Values from experiment

[lab-measured] ZnMn2Se4 (Fd-3m, spinel): Néel temperature = 150 K